Measured properties

formula	magnetic order (measured)
CuFe2O4 (Fd-3m, spinel)	ferrimagnetic
FeBO3 (canted, weak ferromagnet)	antiferromagnetic
EuErCuTe3 (Cmcm, KZrCuS3 type, below 4.2 K)	ferrimagnetic
PrFe3(BO3)4 (huntite type)	antiferromagnetic
FeF3 (HTB)	antiferromagnetic
EuPt2	ferromagnetic
CeRhSi3 (BaNiSn3 type)	antiferromagnetic
CeAs (type I)	antiferromagnetic
UCd11	antiferromagnetic
NiO (cubic (fcc))	antiferromagnetic
DyTl3 (Pm-3m, AuCu3 type)	antiferromagnetic
TbIr2Si2 (P)	antiferromagnetic
MnPd (P4/mmm, tetragonal)	antiferromagnetic
Gd0.25Co0.75 (amorphous)	ferrimagnetic
Tl2Mn2O7	ferromagnetic
Rb0.5Cs0.5CoF3 (6H)	ferrimagnetic